formula	activation energy of diffusion (experimental) [kcal/mol]
Fe (Im-3m, polycrystal, α, paramagnetic, for Au, 1073 to 1173 K)	62.4
Ti (polycrystal, β, first of two listed Arrhenius terms, for Nb, 1273 to 1873 K)	39.3
Fe (polycrystal, α, paramagnetic, for Ni, 1073 to 1173 K)	61.9
Pb (polycrystal, for Tl, 479 to 596 K)	24.33
Fe0.91V0.09 (polycrystal, for V, 1273 to 1723 K)	56.4
Cu0.902Pt0.098 (for Pt, 1179 to 1331 K)	52.6
Cu (for O, 1073 to 1303 K)	16
Na (polycrystal, for Au, 274 to 350 K)	2.21
Be (for H, 473 to 1273 K)	4.4
Sn (for Au, along c, 408 to 498 K)	11
Cu0.533Zn0.467 (polycrystal, β, ordered, local fit to curved Arrhenius plot near 300 C, for Cu, 573 K)	31
Fe (bcc, for Fe)	57.4
Fe (for Bi)	85
Ag0.725Cd0.275 (for Cd, 799 to 1068 K)	35.95
KAlSi3O8 (sanidine, for Ar)	41
Ag (infinite dilution, for Zn)	41.7
Ti (Im-3m, polycrystal, β, lower-energy term of two listed, for Ti, 1173 to 1813 K)	31.2
Mo (volume diffusion, for W)	113
Ag (fcc, for Ag)	45.2
Nd (polycrystal, α, for Fe)	12.2
Ti (polycrystal, beta, high-energy term of two-exponential fit, for P, 1223 to 1873 K)	56.5
Au0.495Cd0.505 (for Au, 713 to 823 K)	26.2
Pb0.8973Tl0.1027 (polycrystal, for Pb, 479 to 596 K)	25.45
NaAlSi2O6(H2O) (analcime, self-diffusion of zeolitic water, for H2O)	17